formula & method & refractive index \\
\hline
NH4HCO3 (Pccn, at 589 nm, greatest principal value, 293 K) & experiment & 1.6 \\